When HKMg2B12O16(OH)10(H2O)4 (kaliborite) is measured, the monoclinic angle β is 99.9 °.
Researchers measured TeBr4 (monoclinic) and found that its monoclinic angle β is 116.6 °.
Researchers measured Li2WTeO6 and found that its monoclinic angle β is 94.251 °.
Researchers measured Ca3(AlO2)6(SiO2)18(H2O)16 (epistilbite) and found that its monoclinic angle β is 124.54 °.
When MnFe2F8(H2O)2 (Fe3F8(H2O)2 type) is measured, the monoclinic angle β is 118.09 °.
When SrAl1.98Si0.02O3.98N0.02 (powder, monoclinic) is measured, the monoclinic angle β is 93.32 °.
When Pb4FeSb6S14 (jamesonite, monoclinic, short axis is c) is measured, the monoclinic angle β is 91.68 °.
Researchers measured K4Na4Al8Si8O32(H2O)10 (amicite) and found that its monoclinic angle β is 88.32 °.
When GdCrS3 (monoclinic) is measured, the monoclinic angle β is 91.1 °.
When Rb2FeGe3S8 (monoclinic) is measured, the monoclinic angle β is 96.339 °.
Researchers measured Te2MoO7 (α) and found that its monoclinic angle β is 95.6 °.
When ICl (α) is measured, the monoclinic angle β is 119.5 °.
Researchers measured Se3.7S4.3 (γ-sulphur type) and found that its monoclinic angle β is 124.5 °.
Researchers measured Se3S5 (gamma-sulfur type, monoclinic, mainly the 1,2,3-isomer) and found that its monoclinic angle β is 124.17 °.
Researchers measured NbS3 (distorted ZrSe3 type, triclinic cell, alpha = gamma = 90 deg) and found that its monoclinic angle β is 97.17 °.
Researchers measured CaMg(B3O4(OH)3)2(H2O)3 (hydroboracite) and found that its monoclinic angle β is 102.59 °.
When SmP3O9(H2O)5 (monoclinic) is measured, the monoclinic angle β is 105.79 °.
Researchers measured Mg2(OH)B2O4(OH) (szaibelyite) and found that its monoclinic angle β is 95.88 °.
When Na2SnSe3 (monoclinic) is measured, the monoclinic angle β is 112.6 °.
When Ag2S (α-Ag2S acanthite, P21/n setting, 298 K) is measured, the monoclinic angle β is 99.61 °.
Researchers measured AlKHP3O10 and found that its monoclinic angle β is 120.84 °.
When Al9Fe2 (Al9Co2 type, metastable phase) is measured, the monoclinic angle β is 93.4 °.
Researchers measured LiAuF4 and found that its monoclinic angle β is 115.7 °.
When Zr(HPO4)2(H2O)2 (γ) is measured, the monoclinic angle β is 93.94 °.
When LiNH4PO3F is measured, the monoclinic angle β is 90.82 °.
Researchers measured Mg12Si4O19(OH)2 (phase B) and found that its monoclinic angle β is 104.1 °.
Researchers measured SmNi2B2 (298 K) and found that its monoclinic angle β is 127.09 °.
When WV2O7 (monoclinic) is measured, the monoclinic angle β is 90 °.
When Mo2.06S3 (monoclinic, sub-cell; true cell has all axes doubled, 298 K) is measured, the monoclinic angle β is 102.43 °.
Researchers measured YNbO4 (β-fergusonite) and found that its monoclinic angle β is 134.07 °.
Researchers measured SrVF5 (SrFeF5 type) and found that its monoclinic angle β is 95.3 °.
Researchers measured CaMg(SiO3)2 (diopside, approximate value, composition Di100-90) and found that its monoclinic angle β is 106 °.